Measured properties

MgHPO4(H2O)7 (at 589 nm, phosphorroesslerite, greatest principal value) | experimental | refractive index 1.486
K2Si4O9(H2O) (at 589 nm, orthorhombic, single value) | experimental | refractive index 1.53